Values from experiment

composition, source, extinction coefficient
"W (at 589 nm, 300 K)", experimental, 2.8
Ni (at 2250 nm), experimental, 9.2
"Al2O3 (R-3c, at 10000 nm, corundum, in the basal plane, 298 K)", experimental, 0.053
InSb (at 248 nm), experimental, 2.4
"Bi (at 41.33 nm, 298 K)", experimental, 0.13
"Au (film, at 10000 nm, thick annealed film)", experimental, 53
Mo (at 13 nm), experimental, 0.006
Ir (at 476.8 nm), experimental, 3.9